- NdIrGe (Pnma, TiNiSi type): magnetic order (experimental) antiferromagnetic
- Y0.2La0.2Tb0.2Pr0.2Nd0.2MnO3 (perovskite, long-range order; magnetometry suggests mixed-phase ground state): magnetic order (experimental) antiferromagnetic